Ti | experimental | work function 4.3 eV
LaS (1500 K) | experimental | work function 3.73 eV
Ni ((111) face) | experimental | work function 5.42 eV
Rb (polycrystal, less well substantiated) | experimental | work function 2.16 eV
C (graphite) | experimental | work function 4.34 eV
W (approximate) | experimental | work function 4.5 eV
Ni (approximate, surface-state dependent) | experimental | work function 5.09 eV
Al (Fm-3m, fcc) | experimental | work function 4.2 eV
Al (film, relative to Ag standard at 4.33 eV) | experimental | work function 4.25 eV
LaB6 ((111) face, clean, 298 K) | experimental | work function 3.3 eV
Ca (average of several sources) | experimental | work function 2.7 eV
VC0.77 (approximate) | experimental | work function 4.02 eV
UB4 (298 K) | experimental | work function 3.38 eV
Th (polycrystal, Richardson value with fitted prefactor) | experimental | work function 3.4 eV
VN | experimental | work function 2.75 eV
Ge (undoped, 300 K) | experimental | work function 4.4 eV
ZrC (cubic face-centered, effective work function, 1800 K) | experimental | work function 4.02 eV
Th | experimental | work function 3.46 eV
Pb (film, arc-deposited, laser-cleaned, at 1 MV/m field, not Schottky-corrected, 298 K) | experimental | work function 3.88 eV
Sm (film, polycrystalline) | experimental | work function 2.7 eV
W (Im-3m, (321) face, bcc) | experimental | work function 4.6 eV
Mo2B5 | experimental | work function 3.38 eV
W (field emission cathode) | experimental | work function 4.6 eV
Sb ((111) face) | experimental | work function 4.56 eV